Reported measurements

Researchers measured CoVO3 (ilmenite type, triclinic) and found that its Néel temperature is 142 K.

Researchers measured DyS and found that its Néel temperature is 34 K.

When ZnCr2Se4 is measured, the Néel temperature is 20 K.

When MnWO4 (P2/c, huebnerite, onset of incommensurate AF3 order) is measured, the Néel temperature is 13.5 K.

Researchers measured PuPd2Sn and found that its Néel temperature is 11 K.

When YbNiSb is measured, the Néel temperature is 0.8 K.

Researchers measured Nd0.5Sr0.5MnO3 (first-order transition from ferromagnetic metal to CE-type antiferromagnetic insulator on cooling) and found that its Néel temperature is 160 K.

When MnSe is measured, the Néel temperature is 153 K.

Researchers measured NdBa2Cu3O6.1 (Cu2 sublattice ordering) and found that its Néel temperature is 430 K.

Researchers measured CeZn5 (P6/mmm, CaCu5 type) and found that its Néel temperature is 3.8 K.

Researchers measured Er2O2Bi (I4/mmm, ThCr2Si2 type) and found that its Néel temperature is 3 K.

When Bi0.55Ca0.45MnO3 (polycrystal, bulk sample, approximate value) is measured, the Néel temperature is 153 K.

Researchers measured CePdAl (P-62m, ZrNiAl type) and found that its Néel temperature is 2.7 K.

When NpAs (Fm-3m, rock-salt) is measured, the Néel temperature is 174 K.

Researchers measured HoPdBi (F-43m, half-Heusler) and found that its Néel temperature is 2 K.

Researchers measured HoMn2O5 (Mn3+/Mn4+ spin ordering) and found that its Néel temperature is 43 K.